| formula | unit cell, experimental |
|---|---|
| BeS (cF8) | a = 4.86 Å |
| Tl2Ba2CaCu2O8 (Tl-2212, self-flux grown, nominal oxygen content) | a = 3.85 Å |